As measured, CdF2 (Fm-3m, fluorite) is found to have a unit cell of a = 5.39 Å.
As measured, NbS3 (triclinic, triclinic cell, alpha = gamma = 90 deg) is found to have a unit cell of a = 4.963 Å, c = 9.144 Å.
As measured, (NH4)2GeF6 (P-3m1, trigonal) is found to have a unit cell of a = 5.862 Å, c = 4.817 Å.
PuAs (Fm-3m, NaCl type) was studied experimentally, and its unit cell equals a = 5.855 Å.
Ce4Fe2Ti3(Si2O7)2O8 (chevkinite, natural mineral, ideal formula) was studied experimentally, and its unit cell equals a = 13.56 Å, b = 5.82 Å, c = 11.21 Å.
Fe(NH3)6(SO3F)2 (Fm-3m, K2PtCl6 type (J1_1)) was studied experimentally, and its unit cell equals a = 11.56 Å.
As measured, CaSiF6(H2O)2 (monoclinic) is found to have a unit cell of a = 10.47 Å, b = 9.18 Å, c = 5.73 Å.
As measured, Bi2Sr2CaCu2O8 (orthorhombic Bi-2212) is found to have a unit cell of a = 5.41 Å, b = 5.42 Å.
As measured, Er8CoGa3 (Pr8CoGa3 type) is found to have a unit cell of a = 9.918 Å, c = 6.813 Å.
LuAuSn (F-43m, powder, MgAgAs type) was studied experimentally, and its unit cell equals a = 6.563 Å.
Mg6Cr2(OH)16CO3(H2O)4 (barbertonite, hexagonal, cell with a doubled relative to observed cell) was studied experimentally, and its unit cell equals a = 6.17 Å, c = 15.52 Å.
As measured, LuAl2 (Fd-3m, Cu2Mg type) is found to have a unit cell of a = 7.742 Å.
As measured, NaPr9(GeO4)6O2 (P63/m, apatite, 293 K) is found to have a unit cell of a = 9.802 Å, c = 7.116 Å.
As measured, Pb2Ga2S5 (orthorhombic) is found to have a unit cell of b = 11.9 Å.
Al2O3 (γ, tetragonal) was studied experimentally, and its unit cell equals a = 7.95 Å, c = 7.79 Å.
Cd(OH)1.33Br0.67 (CdI2 type) was studied experimentally, and its unit cell equals a = 3.61 Å, c = 6.01 Å.